According to lab measurements, B (beta-rhombohedral, from steepest part of absorption edge, optical absorption, 298 K) has an optical gap of 1.6 eV.

In the laboratory, C (diamond, indirect absorption edge, pure natural crystal) shows an optical gap of 5.5 eV.

According to lab measurements, ZnO (P63mc, film, wurtzite, undoped, sputtered at 500 C, optical transmittance and reflectance) has an optical gap of 3.3 eV.

According to lab measurements, Ge2Sb2Te5 (amorphous) has an optical gap of 0.7 eV.

According to lab measurements, CdO (undoped) has an optical gap of 2.3 eV.

According to lab measurements, TiO2 (o-ray, in the basal plane) has an optical gap of 3.0 eV.

According to lab measurements, Te (amorphous, photon energy where absorption coefficient is 100 cm-1, optical absorption, 300 K) has an optical gap of 0.6 eV.

According to lab measurements, SbSeI (E parallel to c, along c) has an optical gap of 1.7 eV.

According to lab measurements, As2Te3 (amorphous, from (αħω)^1/2 extrapolation, 298 K) has an optical gap of 0.8 eV.

According to lab measurements, CdS (film, hexagonal, direct, air annealed with CdCl2, chemical bath pH 9, optical transmission) has an optical gap of 2.3 eV.

According to lab measurements, TiO2 (film, sputtered polycrystalline film, rutile and anatase, optical absorption edge) has an optical gap of 3.4 eV.

In the laboratory, NaCl (table mostly from optical gaps) shows an optical gap of 7.3 eV.

In the laboratory, CuAlGeSe4 (298 K) shows an optical gap of 2.2 eV.

According to lab measurements, SiC (F-43m, 3C (zincblende), indirect, exciton bandgap (exciton binding energy not added), optical absorption, 4.2 K) has an optical gap of 2.4 eV.

In the laboratory, SnO (amorphous, film, sol-gel film spun at 3000 rpm, direct allowed Tauc fit, widened by Burstein-Moss shift, Tauc plot) shows an optical gap of 3.1 eV.

According to lab measurements, BiOCl (powder, indirect, diffuse reflectance Tauc plot) has an optical gap of 3.2 eV.

According to lab measurements, FeSi2 (β, indirect edge, includes added phonon energy, optical absorption, 298 K) has an optical gap of 0.8 eV.

According to lab measurements, ZnO (approximate one-photon absorption edge, in 42 kG magnetic field, 4.2 K) has an optical gap of 3.5 eV.

In the laboratory, NdVO4 (I41/amd, zircon, UV-vis absorption, 298 K) shows an optical gap of 3.7 eV.

In the laboratory, TiO2 (sol-gel, nanostructured, diffuse reflectance Tauc plot) shows an optical gap of 3.0 eV.

In the laboratory, SnO (amorphous, film, direct allowed Tauc fit, sol-gel spin coated at 1000 rpm, Tauc plot) shows an optical gap of 2.4 eV.

According to lab measurements, CuIn0.75Ga0.25Se2 (film, flash evaporated, as grown) has an optical gap of 1.2 eV.

In the laboratory, ZnO (P63mc, film, wurtzite, direct, doped 3 at.% Ta, sputtered at 500 C, optical absorption) shows an optical gap of 3.4 eV.

According to lab measurements, TiO2 (powder, unmodified titania, indirect gap assumed in extrapolation, diffuse reflectance) has an optical gap of 3.2 eV.